Reported measurements

Cr3P (I-4, Fe3P type) | experimental | unit cell a = 9.144 Å, c = 4.567 Å
YbCO3 (orthorhombic) | experimental | unit cell a = 8.13 Å, b = 5.87 Å, c = 4.98 Å
V4O7 (triclinic A-centred cell, Z=4, 298 K) | experimental | unit cell a = 5.509 Å, b = 7.008 Å, c = 12.256 Å
CdIn2Te4 (I-4) | experimental | unit cell a = 6.2 Å